Laboratory data

compound & method & magnetic anisotropy constant [MJ/m³] \\
\hline
Fe (film, 2 nm layer in multilayer, reduced by thinness) & experiment & 0.033 \\
MnBi (P63/mmc, polycrystal, NiAs type, Ku1, c-axes of grains aligned parallel) & experiment & 0.91 \\
Gd2Fe14B (293 K) & experiment & 0.67 \\
Pr2Fe14B (298 K) & experiment & 5.6 \\
Ni (293 K) & experiment & -0.0051 \\
FePt (298 K) & experiment & 6.6 \\
Co0.2Ni0.8 (K1, 293 K) & experiment & -0.0004 \\
Gd2Co17 (R-3m, Th2Zn17 type, 80 K) & experiment & -0.28 \\
Fe0.3Ni0.7 (573 K) & experiment & 0 \\
SmFe11Ti (298 K) & experiment & 5 \\
Fe0.8Si0.2 (α-Fe(Si), approximate value, crystallite phase) & experiment & 0.01 \\
MgFe2O4 (spinel, 293 K) & experiment & -0.0025 \\
Zn0.61Fe2.39O4 (295 K) & experiment & -0.0007 \\
BaFe12O19 (P63/mmc, magnetoplumbite, uniaxial Ku) & experiment & 0.33 \\
CrO2 (c axis is the easy axis) & experiment & 0.025 \\
SmFe11Ti (I4/mmm, ThMn12 type, K1, 298 K) & experiment & 4.8 \\